Cs2Mo2O7 (298.15 K) was studied experimentally, and its formation enthalpy equals -550.3 kcal/mol.

As measured, PbCrO4 (298 K) is found to have a formation enthalpy of -225.2 kcal/mol.

ErBr3 (298 K) was studied experimentally, and its formation enthalpy equals -205 kcal/mol.

NH4HS (298 K) was studied experimentally, and its formation enthalpy equals -38.1 kcal/mol.

MnCl2 (298 K) was studied experimentally, and its formation enthalpy equals -115 kcal/mol.

SrCO3 was studied experimentally, and its formation enthalpy equals -290.4 kcal/mol.

As measured, TlCl (298 K) is found to have a formation enthalpy of -48.6 kcal/mol.

As measured, BaO (298 K) is found to have a formation enthalpy of -126 kcal/mol.

As measured, Mn4N (298 K) is found to have a formation enthalpy of -30.5 kcal/mol.

PoO2 (298 K) was studied experimentally, and its formation enthalpy equals -60 kcal/mol.

As measured, (NH4)2ZrF6 is found to have a formation enthalpy of -697.5 kcal/mol.

As measured, Cu3N (298 K) is found to have a formation enthalpy of 17.78 kcal/mol.

As measured, HBO2 (III, orthorhombic, 298 K) is found to have a formation enthalpy of -188.5 kcal/mol.

As measured, Na2SO4 (orthorhombic) is found to have a formation enthalpy of -330.9 kcal/mol.

As measured, Ni3S2 (heazlewoodite) is found to have a formation enthalpy of -48.5 kcal/mol.

Co(NH3)6Br2 (298 K) was studied experimentally, and its formation enthalpy equals -216.4 kcal/mol.

As measured, Au0.5Cu0.5 is found to have a formation enthalpy of -1.25 kcal/mol.

As measured, La2(SO4)3 (recommended value, 298 K) is found to have a formation enthalpy of -942 kcal/mol.

Re2O7 (298 K) was studied experimentally, and its formation enthalpy equals -298.4 kcal/mol.

ZrF4 (β, monoclinic, 298.15 K) was studied experimentally, and its formation enthalpy equals -456.8 kcal/mol.

NiSe1.05 (298 K) was studied experimentally, and its formation enthalpy equals -17.9 kcal/mol.

Ni(OH)3 (298 K) was studied experimentally, and its formation enthalpy equals -162.1 kcal/mol.

HgI2 was studied experimentally, and its formation enthalpy equals -25 kcal/mol.

As measured, CsH (Fm-3m, NaCl type) is found to have a formation enthalpy of -11.92 kcal/mol.

(NH4)3AsO4 (298 K) was studied experimentally, and its formation enthalpy equals -306.11 kcal/mol.

As measured, RbBCl4 is found to have a formation enthalpy of -220.7 kcal/mol.

As measured, SnS (298 K) is found to have a formation enthalpy of -24 kcal/mol.

As measured, S (monoclinic, 298 K) is found to have a formation enthalpy of 0.07 kcal/mol.

As measured, KOH (298 K) is found to have a formation enthalpy of -101.4 kcal/mol.

In2Te3 (298 K) was studied experimentally, and its formation enthalpy equals -47 kcal/mol.

As measured, GdSn3 (Pm-3m, AuCu3 type, 298 K) is found to have a formation enthalpy of -48.78 kcal/mol.

Ca(OH)2 (298 K) was studied experimentally, and its formation enthalpy equals -234.8 kcal/mol.